{"formula": "MgO (ceramic, 93.3% dense, 298 to 1873 K)", "source": "measured", "linear thermal expansion coefficient [10⁻⁶/K]": 16}
{"formula": "ThO2", "source": "measured", "linear thermal expansion coefficient [10⁻⁶/K]": 8.9}
{"formula": "Cu (wrought, 293 to 473 K)", "source": "measured", "linear thermal expansion coefficient [10⁻⁶/K]": 16.5}
{"formula": "YbB6 (true coefficient, from linear fit in T over 273-973 K, 673 K)", "source": "measured", "linear thermal expansion coefficient [10⁻⁶/K]": 7.12}
{"formula": "Ge2Se3 (amorphous, glass, below Tg, 300 to 500 K)", "source": "measured", "linear thermal expansion coefficient [10⁻⁶/K]": 12.2}
{"formula": "Se (trigonal, in the basal plane, 300 K)", "source": "measured", "linear thermal expansion coefficient [10⁻⁶/K]": 69}
{"formula": "AlN (P63mc, ceramic, wurtzite, translucent, >99.5% purity, 298 to 673 K)", "source": "measured", "linear thermal expansion coefficient [10⁻⁶/K]": 4.4}
{"formula": "Al2O3 (ceramic, 99.9% pure)", "source": "measured", "linear thermal expansion coefficient [10⁻⁶/K]": 6.8}
{"formula": "MgF2 (along c)", "source": "measured", "linear thermal expansion coefficient [10⁻⁶/K]": 13}
{"formula": "BaTiO3 (ceramic, cubic, above Tc)", "source": "measured", "linear thermal expansion coefficient [10⁻⁶/K]": 9.8}
{"formula": "Cu (polycrystal, cast)", "source": "measured", "linear thermal expansion coefficient [10⁻⁶/K]": 16.7}
{"formula": "Pu (Im-3m, ε, along a, 763 to 823 K)", "source": "measured", "linear thermal expansion coefficient [10⁻⁶/K]": 36.5}
{"formula": "LaNi0.5Ga0.5O3 (perovskite, mean value, 293 to 1100 K)", "source": "measured", "linear thermal expansion coefficient [10⁻⁶/K]": 11.4}
{"formula": "RbNaCaTh(Si8O20) (tetragonal, along a, 1173 K)", "source": "measured", "linear thermal expansion coefficient [10⁻⁶/K]": 9.6}
{"formula": "Bi (R-3m, α-As type)", "source": "measured", "linear thermal expansion coefficient [10⁻⁶/K]": 13.4}
{"formula": "ThC0.76 (ordered, ordered, at order-disorder transition, 1020 K)", "source": "measured", "linear thermal expansion coefficient [10⁻⁶/K]": 5.8}